Researchers measured Na2S4 and found that its melting point is 285 °C.